Experiments find that C (diamond) has a Knoop hardness of 8800 kgf/mm².

Experiments find that TiC (face centered cubic, 1153 K) has a Knoop hardness of 400 kgf/mm².

Experiment gives CrB2 (100 g load) a Knoop hardness of 1700 kgf/mm².

Experiment gives (ZrO2)0.85(Y2O3)0.15 (500 g load) a Knoop hardness of 1360 kgf/mm².